Measured properties

Measurements on Fe86Sn4Zr10 (amorphous) yield a Curie temperature of 300 K. Measurements on U(Ni0.25Cu0.75)2Ge2 (I4/mmm, ThCr2Si2 type) yield a Curie temperature of 133 K.